Reported measurements

[experimental] CaAl2Si2O8 (anorthite): bulk modulus = 80 GPa
[experimental] TiN (Fm-3m, film, B1, film on MgO substrate, may not reflect bulk value): bulk modulus = 318 GPa
[experimental] CaGeO3 (perovskite, adiabatic aggregate value): bulk modulus = 198 GPa
[experimental] SrF2 (polycrystal, cubic, isotropic average from single-crystal data, 293 K): bulk modulus = 70 GPa
[experimental] Li (cubic, 298 K): bulk modulus = 12 GPa
[experimental] NiS (powder, NiAs type, isothermal): bulk modulus = 156 GPa
[experimental] C (Fd-3m, diamond): bulk modulus = 441 GPa
[experimental] Sb: bulk modulus = 40 GPa
[experimental] SiO2 (α-quartz, low-temperature limit): bulk modulus = 37 GPa
[experimental] AlP: bulk modulus = 95 GPa
[experimental] Ru (P63/mmc, close-packed hexagonal): bulk modulus = 321 GPa
[experimental] Rb (isothermal, 298 K): bulk modulus = 2.7 GPa
[experimental] Ni (Rydberg-Vinet fit, updated ruby pressure scale, 300 K): bulk modulus = 176 GPa
[experimental] I8Si44.5I1.5 (298 K): bulk modulus = 95 GPa
[experimental] Cu: bulk modulus = 142 GPa
[experimental] CsCl: bulk modulus = 17 GPa
[experimental] EuO (powder, isothermal): bulk modulus = 97 GPa
[experimental] CdTe (F-43m, zincblende): bulk modulus = 42 GPa
[experimental] SiO2 (amorphous, fused silica): bulk modulus = 35 GPa
[experimental] Si (Fd-3m, diamond): bulk modulus = 100 GPa
[experimental] C60 (Fm-3m, fcc, 298 K): bulk modulus = 11 GPa
[experimental] Cu (isothermal, 300 K): bulk modulus = 133 GPa
[experimental] AgCl: bulk modulus = 44 GPa
[experimental] O (solid): bulk modulus = 2.2 GPa